Experimental results

Measurements on Mg2SiO4 (orthorhombic) yield an elastic constant C44 of 65.2 GPa.
Measurements on Hf (hexagonal, adiabatic, 298 K) yield an elastic constant C44 of 55.7 GPa.
By experiment, one obtains for Y3Fe5O12 (Ia-3d, garnet) an elastic constant C44 of 76.5 GPa.
By experiment, one obtains for Mg1.82Fe0.18SiO4 (Fd-3m, ringwoodite, anhydrous) an elastic constant C44 of 130 GPa.
By experiment, one obtains for MgF2 (P42/mnm, sellaite) an elastic constant C44 of 56.7 GPa.
By experiment, one obtains for MgAl2O4 (Fd-3m, spinel, adiabatic, natural crystal disordered by heating, 23% inversion, 298 K) an elastic constant C44 of 156.2 GPa.
Measurements on Zr0.7Nb0.3 (Im-3m, bcc, 300 K) yield an elastic constant C44 of 33.8 GPa.
Measurements on RbCl yield an elastic constant C44 of 4.97 GPa.
By experiment, one obtains for MgO (1800 K) an elastic constant C44 of 133.1 GPa.
Measurements on (ZrO2)0.879(Y2O3)0.121 (cubic) yield an elastic constant C44 of 61.8 GPa.
Measurements on BaTiO3 (ceramic, poled ceramic, poling axis = 3) yield an elastic constant C44 of 43.9 GPa.
Measurements on Zr0.85Y0.15O1.925 (Fm-3m, fluorite, 298 K) yield an elastic constant C44 of 56 GPa.
Measurements on ZnS (cubic) yield an elastic constant C44 of 46 GPa.
By experiment, one obtains for Na (isothermal, 90 K) an elastic constant C44 of 6.18 GPa.
By experiment, one obtains for LiF (cubic, 298 K) an elastic constant C44 of 62.8 GPa.
Measurements on ZrSiO4 (I41/amd, zircon) yield an elastic constant C44 of 113.3 GPa.